{"formula": "Cr42Mn58 (from power-law fit of resistivity derivative)", "source": "measured", "Néel temperature [K]": 736}
{"formula": "AmAs", "source": "measured", "Néel temperature [K]": 13}
{"formula": "UGa3 (Pm-3m, Cu3Au type)", "source": "measured", "Néel temperature [K]": 70}
{"formula": "NdRh2Zn20 (Fd-3m, polycrystal, CeCr2Al20 type)", "source": "measured", "Néel temperature [K]": 0.94}
{"formula": "TlNiCl3", "source": "measured", "Néel temperature [K]": 13}
{"formula": "Ho0.15Ca0.85MnO3 (polycrystal, in 100 Oe field)", "source": "measured", "Néel temperature [K]": 114}
{"formula": "Mn0.78Pd0.22 (γ (fcc), approximate, to 3Q phase)", "source": "measured", "Néel temperature [K]": 290}
{"formula": "PrBa2Cu3O7 (Pr ordering)", "source": "measured", "Néel temperature [K]": 17}
{"formula": "CeCoIn4.925Cd0.075 (P4/mmm, HoCoGa5 type)", "source": "measured", "Néel temperature [K]": 3.7}
{"formula": "Cr2As (P4/nmm, Cu2Sb type)", "source": "measured", "Néel temperature [K]": 393}
{"formula": "MnS (fcc magnetic ion lattice)", "source": "measured", "Néel temperature [K]": 160}
{"formula": "V4O7 (Magnéli, triclinic)", "source": "measured", "Néel temperature [K]": 34}
{"formula": "La2CuO4 (close to stoichiometric oxygen)", "source": "measured", "Néel temperature [K]": 325}
{"formula": "NdMnO3 (perovskite, ordering of Mn moments)", "source": "measured", "Néel temperature [K]": 85}
{"formula": "TmFeO3 (orthorhombic distorted perovskite, canted antiferromagnet, printed as Curie temperature)", "source": "measured", "Néel temperature [K]": 631}
{"formula": "TbNiAl2 (upper transition, to incommensurate antiferromagnetic phase)", "source": "measured", "Néel temperature [K]": 20}
{"formula": "UN1.80", "source": "measured", "Néel temperature [K]": 8}
{"formula": "Pd3Mn", "source": "measured", "Néel temperature [K]": 170}
{"formula": "VOCl (Pmmn, orthorhombic)", "source": "measured", "Néel temperature [K]": 80.5}
{"formula": "KFeF3", "source": "measured", "Néel temperature [K]": 121}
{"formula": "CoCl2 (CdCl2 type)", "source": "measured", "Néel temperature [K]": 24.9}
{"formula": "CuB2O4 (I-42d, Cu(4b) subsystem, commensurate order; incommensurate helical below about 8 K)", "source": "measured", "Néel temperature [K]": 21}
{"formula": "LaTiO3 (Pnma, orthorhombic distorted perovskite)", "source": "measured", "Néel temperature [K]": 146}
{"formula": "Sr2NiWO6 (bulk material)", "source": "measured", "Néel temperature [K]": 53}